Values from experiment

Cu (high purity) | lab-measured | melting point 1083 °C
H2S | lab-measured | melting point -85.3 °C
KGaI4 | lab-measured | melting point 206 °C
P (white (yellow)) | lab-measured | melting point 44 °C
Ni3PbTe3 (incongruent) | lab-measured | melting point 747 °C
PCl3 | lab-measured | melting point -93.6 °C
GaPd2 | lab-measured | melting point 1310 °C
Te | lab-measured | melting point 452 °C
PbSO4 (orthorhombic) | lab-measured | melting point 1087 °C
GaBr3 | lab-measured | melting point 122.3 °C
SrAl2O4 | lab-measured | melting point 1960 °C
Al2O3 (corundum) | lab-measured | melting point 2035 °C
Cu4Ti3 (incongruent, peritectic) | lab-measured | melting point 920 °C
Tb (Im-3m, bcc) | lab-measured | melting point 1356 °C
VC (incongruent, peritectic with graphite, carbon-deficient VC) | lab-measured | melting point 2700 °C
Cs11O3 | lab-measured | melting point 52.5 °C
MgF2 (tetragonal) | lab-measured | melting point 1255 °C
HgSe (tiemannite) | lab-measured | melting point 795 °C
BaCl2 (Fm-3m, β, melting peak partly overlaps transition peak) | lab-measured | melting point 958.5 °C
CrSi2 (P6222, C40) | lab-measured | melting point 1500 °C
Mg (close-packed hexagonal) | lab-measured | melting point 650 °C
Pt0.9009Au0.0991 | lab-measured | melting point 1710 °C
Ta2O5 | lab-measured | melting point 1870 °C
NaCl (Fm-3m, NaCl type) | lab-measured | melting point 804 °C
Sc(NO3)3(H2O)4 | lab-measured | melting point 150 °C
Na2SiO3(H2O)9 (congruent, hydrate) | lab-measured | melting point 47.2 °C
K4CdBr6 (incongruent) | lab-measured | melting point 324 °C
LaVO4 (P21/c, monazite) | lab-measured | melting point 1810 °C
MgI2 (hexagonal) | lab-measured | melting point 634 °C
YC2 | lab-measured | melting point 2299 °C
Mg2Si (Fm-3m) | lab-measured | melting point 1087 °C
AgBiTe2 (Fm-3m, NaCl type, high-temperature) | lab-measured | melting point 520 °C